Experimental results

formula	superconducting temperature (experimental) [K]
YBa2Cu3O6.35 (underdoped)	39
Cs0.20WO3 (hexagonal tungsten bronze, onset)	6.7
La1.9Sr0.1CuO4 (underdoped)	30
Mg0.7Zn0.3 (amorphous, approximate value, melt-quenched)	0.1